By experiment, one obtains for GaAs (Be below 1e19 cm-3, for Be) an activation energy of diffusion of 1.95 eV.
Measurements on CsCl (Pm-3m, CsCl structure, for Xe, 623 to 743 K) yield an activation energy of diffusion of 0.9 eV.
By experiment, one obtains for NiO (Fm-3m, NaCl type, for O) an activation energy of diffusion of 5.6 eV.
Measurements on Fe (Im-3m, α, for Fe) yield an activation energy of diffusion of 2.87 eV.
Measurements on AlSb (for Sb) yield an activation energy of diffusion of 1.6 eV.
Measurements on KCl (solid-solid interface source, for Tl) yield an activation energy of diffusion of 1.08 eV.
By experiment, one obtains for SiC (quick diffusion branch, from vapor phase, for Be) an activation energy of diffusion of 3.1 eV.
By experiment, one obtains for Si (for Si, 1073 to 1473 K) an activation energy of diffusion of 4.8 eV.
By experiment, one obtains for CoO (Fm-3m, NaCl type, for O) an activation energy of diffusion of 3 eV.
Measurements on Ta (for N, 373 to 1673 K) yield an activation energy of diffusion of 1.7259 eV.
Measurements on Si (rapid thermal processing, from doped polysilicon layer, for B, along [100], 1323 to 1423 K) yield an activation energy of diffusion of 2.76 eV.
Measurements on Si (interstitial oxygen, best fit to data, for O) yield an activation energy of diffusion of 2.53 eV.
By experiment, one obtains for Ni (fcc, self-diffusion, for Ni) an activation energy of diffusion of 3.1 eV.
By experiment, one obtains for Nb (up to 300 °C, for N) an activation energy of diffusion of 1.5091 eV.
Measurements on InP (for Cd) yield an activation energy of diffusion of 1.9 eV.
By experiment, one obtains for Si (intrinsic (low dopant concentration), for Sb) an activation energy of diffusion of 3.65 eV.